Measurements on Ag ((110) face, coverage 0.004, first-order desorption with assumed prefactor 1e13 /s, for Cs) yield a heat of adsorption of 2.4 eV.
Measurements on W ((110) face, initial adsorption energy, for Na) yield a heat of adsorption of 2.5 eV.
By experiment, one obtains for W (strong chemisorption, low coverage, for Ba) a heat of adsorption of 3.5 eV.
By experiment, one obtains for Mo (polycrystal, mean desorption energy from Arrhenius fit of surface lifetime, per adatom, for I, 1350 to 1830 K) a heat of adsorption of 3.1 eV.
By experiment, one obtains for Mo (polycrystal, desorption activation energy from mean surface lifetime, for Na, 985 to 1150 K) a heat of adsorption of 2.6 eV.
Measurements on W ((110) face, single adatom binding energy, derived from desorption field relative to W adatom, for Ir) yield a heat of adsorption of 6 eV.
Measurements on Pt ((111) face, per O atom, relative to atomic O, for O) yield a heat of adsorption of 3.7 eV.
Measurements on W (low coverage, for Ba) yield a heat of adsorption of 4.7 eV.